Values from experiment

| formula | Curie temperature [°C], experimental |
|---|---|
| Dy | -188 |
| Mg0.525Mn0.665Fe1.81O4 | 333 |
| Co0.78Cr0.22 (bulk alloy, approximate) | 300 |
| (MgO)0.356(MnO)0.341(Fe2O3)0.303 (ceramic, sintered at 1300 C, quenched from 1200 C) | 203 |
| Ni50.6Mn28.0Ga21.5 | 101 |
| Co0.9Ti0.1 (α) | 850 |
| BaFe11.6Co0.2Zr0.2O19 (powder, M-type hexaferrite, treated at 975 C) | 403 |
| Ni49.8Mn29.6Ga20.6 | 96 |